Laboratory data

Experiments find that IrSbS (tolovkite, calculated from X-ray cell) has a density of 10.5 g/cm³.